Laboratory data

Experiment gives Tl2SnTe3 (Tl2SnTe3 type, lattice part, 420 K) a thermal conductivity of 0.24 W/(m K).

Experiment gives P (black phosphorus, two-dimensional sample, along armchair, 298 K) a thermal conductivity of 10 W/(m K).